## ZnS (hexagonal, constant electric field, 298 K)
Measured results
elastic constant C12: 58 GPa